Measured properties

| formula | unit cell, measured |
|---|---|
| Bi4(Ti0.95Fe0.05)3O12 (ceramic, orthorhombic) | a = 5.44 Å, b = 5.415 Å, c = 32.827 Å |
| SrO | a = 5.14 Å |
| NH4NiF3 (pseudo-cubic, 298 K) | a = 8.15 Å |
| RhMn0.66Sb0.34 (P4/mmm, L1_0) | a = 4.2 Å |